Experimental results

- TiSi2 (Fddd, C54, calculated from lattice constants): density (measured) 4.12 g/cm³